Reported measurements

When Ta2O5 (film, gaseously anodized film) is measured, the breakdown field is 1.6 MV/cm.
Researchers measured SrBi2Ta2O9 (film, approximate value, ferroelectric film) and found that its breakdown field is 2 MV/cm.